| composition | static permittivity, measured |
|---|---|
| S (orthorhombic, static (infinite wavelength), along c) | 4.77 |
| GaAs (cubic -43m, constant stress (free)) | 12.5 |